Experiment gives Zn0.61Fe2.39O4 (K1, 90 K) a magnetic anisotropy constant of -0.0092 MJ/m³.
Experiments find that BaFe12O19 (P63/mmc, film, M-type hexaferrite (magnetoplumbite), K1, in-plane c-axis film on sapphire) has a magnetic anisotropy constant of 0.24 MJ/m³.
Experiments find that Ga0.144Fe2.837O4 (K1, 200 K) has a magnetic anisotropy constant of -0.0141 MJ/m³.
Experiments find that Y2.35Eu0.65Ga1.2Fe3.8O12 (film, uniaxial Ku of [111] epitaxial film, not cubic K1; nominal composition) has a magnetic anisotropy constant of 0.000903 MJ/m³.
Experiment gives FePt (P4/mmm, film, L1_0, Fe/Fe30.5Pt69.5 multilayer annealed at 750 C) a magnetic anisotropy constant of 2.8 MJ/m³.
Experiments find that Zn0.16Fe2.84O4 (295 K) has a magnetic anisotropy constant of -0.009 MJ/m³.
Experiments find that FePt (P4/mmm, film, L10, uniaxial Ku, easy axis out of plane, 40 nm epitaxial film, 298 K) has a magnetic anisotropy constant of 5 MJ/m³.
Experiments find that Mg0.75Fe2.25O4 (88 K) has a magnetic anisotropy constant of -0.0122 MJ/m³.